Values from experiment

Pt0.8Ir0.2 (1273 K) by measurement -> linear thermal expansion coefficient 11 10⁻⁶/K
Cu (273 to 373 K) by measurement -> linear thermal expansion coefficient 16 10⁻⁶/K
La0.6Sr0.4Co0.2Fe0.8O3 (oxygen nonstoichiometric, 973 K) by measurement -> linear thermal expansion coefficient 15 10⁻⁶/K
Co (α (hcp), 273 to 373 K) by measurement -> linear thermal expansion coefficient 13 10⁻⁶/K
Ir (crucible material) by measurement -> linear thermal expansion coefficient 6 10⁻⁶/K
Ti3SiC2 (312 MAX phase, along a) by measurement -> linear thermal expansion coefficient 8.4 10⁻⁶/K
Co (α, 293 K) by measurement -> linear thermal expansion coefficient 14 10⁻⁶/K
Rh (161 to 198 K) by measurement -> linear thermal expansion coefficient 7.5 10⁻⁶/K